Measured properties

ZnCr2Se4 (powder, spinel, 4.4 K) was studied experimentally, and its unit cell equals a = 10.471 Å. NiMnO3 (R-3, ilmenite, 298 K) was studied experimentally, and its unit cell equals a = 4.905 Å. As measured, Ba3BP3O12 (orthorhombic) is found to have a unit cell of b = 14.29 Å. Ni3Se4 (Cr3S4 type, body-centred I2/m cell) was studied experimentally, and its unit cell equals a = 6.197 Å, b = 3.634 Å, c = 10.464 Å. As measured, Pu3S4 (I-43d, Th3P4 type) is found to have a unit cell of a = 8.416 Å. ZrCr2 (P63/mmc, C36) was studied experimentally, and its unit cell equals a = 5.1 Å, c = 16.611 Å. As measured, TlAl11O17 (P63/mmc, β-alumina, ion-exchanged from Na β-alumina with about 25% excess soda) is found to have a unit cell of a = 5.598 Å, c = 22.93 Å. H2NCN (orthorhombic) was studied experimentally, and its unit cell equals a = 9.03 Å, b = 7.06 Å, c = 6.82 Å. TiN1.16 (Fm-3m, NaCl type, 53.7 at.% N, N-rich TiN phase) was studied experimentally, and its unit cell equals a = 4.221 Å. Mg0.3Mn1.9O4(H2O)1.6 (birnessite, monoclinic cell) was studied experimentally, and its unit cell equals c = 7.05 Å. Ni3Sn4 (powder, Ni3Sn4 type) was studied experimentally, and its unit cell equals c = 5.21 Å. XeF4 (monoclinic) was studied experimentally, and its unit cell equals b = 5.92 Å. Nd1.1088Fe4B4 (P42/n, 298 K) was studied experimentally, and its unit cell equals a = 7.141 Å. As measured, Pr2O3 (P-3m1, trigonal) is found to have a unit cell of a = 3.859 Å, c = 6.008 Å. As measured, SrO is found to have a unit cell of a = 5.14 Å. ErPd2P2 (I4/mmm, powder, ThCr2Si2 type) was studied experimentally, and its unit cell equals a = 4.022 Å, c = 9.841 Å. Ho2S3 (δ) was studied experimentally, and its unit cell equals a = 17.5 Å. Na2Co2TeO6 (light pastel sample) was studied experimentally, and its unit cell equals a = 5.289 Å, c = 11.215 Å. Ca2Fe2O5 was studied experimentally, and its unit cell equals c = 5.58 Å. Th7Co3 (P63mc, Th7Ni3 type) was studied experimentally, and its unit cell equals a = 9.83 Å, c = 6.17 Å. Ni2PSn (Ni2PSn type) was studied experimentally, and its unit cell equals c = 5.088 Å. As measured, Hg (tetragonal, low-temperature form obtained after applying pressure, 77 K) is found to have a unit cell of a = 3.995 Å, c = 2.825 Å. As measured, NdTaO4 (M' (monoclinic)) is found to have a unit cell of a = 5.43 Å, b = 5.6 Å, c = 5.24 Å. MnO2 (P42/mnm, pyrolusite, variable between samples) was studied experimentally, and its unit cell equals c = 2.87 Å.